Experimental results

W2C (293 K) | lab-measured | Young's modulus 420 GPa